Measured properties

formula	unit cell (measured)
La (Fm-3m, ccp, 1160 K)	a = 5.34 Å
TbRe2 (P63/mmc, MgZn2 type (C14))	a = 5.4 Å, c = 8.8 Å
(NH4)2S2O8	a = 7.83 Å, b = 8.04 Å, c = 6.13 Å
Pb4Sb6S13 (robinsonite, triclinic)	a = 16.49 Å
YSi2	a = 4.04 Å
LiAlCl4	a = 7.01 Å, b = 6.5 Å, c = 12.99 Å
MnNb2O6 (columbite)	b = 5.75 Å
Sr(Cr0.5Os0.5)O3 ((NH4)3FeF6 type)	a = 7.84 Å
Mn4.85Fe0.15Ge3 (P63/mcm, powder, D8_8 type, 298 K)	a = 7.2 Å, c = 5.04 Å
CuGdS2 (monoclinic, unique axis c)	a = 6.36 Å, b = 6.75 Å, c = 7.05 Å
Al13Co4 (monoclinic)	a = 15.18 Å, b = 8.12 Å, c = 12.34 Å
Mg6MnO8 (Fm-3m)	a = 8.38 Å
GdBa2Cu3O7 (nominal O7)	b = 3.9 Å
CdAgP3O9 (P-6c2, benitoite type)	a = 6.62 Å, c = 9.92 Å
Ti3AlC2	a = 3.08 Å, c = 18.58 Å
Nd0.85Fe4Sb12 (Im-3, skutterudite)	a = 9.14 Å
IrLu (Pm-3m, CsCl type)	a = 3.33 Å
Fe23Ho6H16 (Fm-3m)	a = 12.42 Å
Pb6Al(BO3)2OF7	a = 11.65 Å, b = 18.3 Å, c = 6.39 Å
Tb2Ni15B9 (298 K)	a = 15.89 Å, b = 11.61 Å
YBa1.3La0.7Cu2.3Ni0.7O7.33 (powder, tetragonal, small amount of second phase present)	a = 3.86 Å, c = 11.59 Å
ZrO2 (monoclinic)	a = 5.14 Å, c = 5.31 Å
Ga8Yb3 (Ga8Eu3 type)	a = 4.22 Å, b = 4.34 Å, c = 25.66 Å
PbTiS3 (monoclinic)	b = 5.75 Å